- Ni0.98Co0.02Fe2O4 (polycrystal, non-oriented polycrystal, 298 K): saturation magnetostriction (measured) -26 10⁻⁶
- Gd3Fe5O12 (garnet, along [111], 298 K): saturation magnetostriction (measured) -3.1 10⁻⁶
- Fe66Co18B15Si1 (amorphous, 298 K): saturation magnetostriction (measured) 35 10⁻⁶
- Fe81.6Ga18.4 (polycrystal, strongly eta-textured rod, as-grown, strain from demagnetised state, zero stress, along rod axis): saturation magnetostriction (measured) 200 10⁻⁶
- Tb0.6Dy0.4 (P63/mmc, hcp, under 7.4 MPa axial stress, along b, 77 K): saturation magnetostriction (measured) 6400 10⁻⁶
- Bi0.5Ca2.5Fe3.75V1.25O12 (garnet, along [100], 77 K): saturation magnetostriction (measured) -4.5 10⁻⁶
- Fe77Cr6B17 (amorphous, melt-spun metallic glass, 298 K): saturation magnetostriction (measured) 7 10⁻⁶
- Fe (bcc, along [100]): saturation magnetostriction (measured) 25 10⁻⁶
- GdFe2: saturation magnetostriction (measured) 39 10⁻⁶
- Ni0.98Co0.02Fe2O4 (polycrystal, 298 K): saturation magnetostriction (measured) -32 10⁻⁶
- Fe3O4 (Fd-3m, spinel, along [111], 298 K): saturation magnetostriction (measured) 81 10⁻⁶
- Co0.5Fe0.5 (bulk, peak near this composition): saturation magnetostriction (measured) 75 10⁻⁶
- CoFe2O4 (spinel, along [100], 298 K): saturation magnetostriction (measured) -670 10⁻⁶
- Tb0.6Dy0.4 (P63/mmc, hcp, under 7.4 MPa axial prestress, along b, 77 K): saturation magnetostriction (measured) 6400 10⁻⁶
- Fe0.552Ni0.448 (polycrystal, 87 K): saturation magnetostriction (measured) 31 10⁻⁶
- Fe3O4 (polycrystal, cubic): saturation magnetostriction (measured) 40 10⁻⁶